Measured properties

Experiment gives Zn0.995Ga0.005O (wet-milled sample, 300 K) a thermal conductivity of 27 W/(m K).